| formula | melting point [°C], measured |
|---|---|
| TlI (β, red, cubic) | 440 |
| S2O5Cl2 | -37 |
| ZrN (Fm-3m, B1) | 2982 |
| Ca2B2O5 | 1298 |
| Si (diamond) | 1421 |
| Bi2MoO6 (incongruent) | 960 |
| Li2HfCl6 (above 1 atm decomposition temperature) | 557 |
| PuI3 (orthorhombic) | 777 |
| K3AlF6 | 991 |
| S | 116.5 |
| La2S3 (I-43d, γ, Th3P4-defect structure) | 1980 |
| BaAl (incongruent) | 730 |
| La2(BrO3)6(H2O)18 (hexagonal) | 37.5 |
| AsCl3 | -16 |
| Yb2SiO5 | 1979 |
| Pb2P2Se6 (congruent) | 812 |
| YN (approximate) | 2671 |
| TiCo2 (P63/mmc, C36 (MgNi2 type), incongruent, slightly Co-rich phase) | 1210 |
| SiO2 (cristobalite) | 1700 |
| Na3MoO4F (incongruent) | 673 |
| Al2Se3 | 953 |
| Ag2Se (α (high-temperature)) | 880 |
| TaBr5 | 280 |
| LaLuO3 (perovskite) | 2120 |
| (NPCl2)5 | 41.3 |
| HfC (cubic) | 3930 |
| Ag3SbS3 (pyrargite) | 473 |
| SrTe (Fm-3m, rock-salt) | 1490 |
| P2O5 | 570 |
| Pt0.892Rh0.108 (solidus) | 1826 |
| FeSiBe3 (Φ, congruent; phase has wide composition range) | 1260 |
| Co | 1493 |